Values from experiment

SiC (at 650 nm) | measured | reflectance 20 %